In the laboratory, Ni (polycrystal, for Au) shows a diffusion prefactor D0 of 2 cm²/s.